Experimental results

composition, source, density [g/cm³]
"Sn1.64Pb4.36Bi2Se9 (orthorhombic, calculated from X-ray cell)", experimental, 7.641
"V (Im-3m, bcc, 293 K)", experimental, 6.092
"NdCrO3 (perovskite, from unit-cell volume)", experimental, 7.088
Cu50Zr50 (amorphous), experimental, 7.3
Na2Fe5Si8O22(OH)2 (riebeckite), experimental, 3.4
"Ni2MnGa (Fm-3m, powder, L2_1, X-ray density from cell with a = 5.825 A, 295 K)", experimental, 8.14
"Nb (cubic, 298 K)", experimental, 8.57
"O2F2 (solid, 108 K)", experimental, 1.912
"FeCl3(H2O)6 (C2/m, hydromolysite, calculated from cell)", experimental, 1.844
(H3O)2Mg(UO2)2(SiO4)2(H2O)4 (sklodowskite), experimental, 3.54
"Tl2OF2 (Pm-3m, cubic perovskite)", experimental, 7.94
Ca(AlSi2O6)2(H2O)2 (wairakite), experimental, 2.2
Se (gray (hexagonal)), experimental, 4.81
"CaCO3 (R-3c, calcite)", experimental, 2.75
K4Mn0.5Cd0.5Cl6 (293 K), experimental, 2.411
Pb10(SiO4)3(SO4)3F2 (hexagonal), experimental, 7.03